Laboratory data

According to lab measurements, InN ((0001) face, with AlN) has a size of the valence band offset of 1.8 eV.